According to lab measurements, Gd2Br2C (P-3m1, 1T, for Gd-Br) has a bond length of 2.9 Å.

In the laboratory, Mn3Si2Te6 (P-31c, for Si-Te) shows a bond length of 2.5 Å.

In the laboratory, Cs4Zn3F10 (M-F within face-sharing octahedra, for Zn-F) shows a bond length of 2.1 Å.

According to lab measurements, CuSO4(H2O)3 (shortest metal-oxygen distance in octahedron, for Cu-O) has a bond length of 1.9 Å.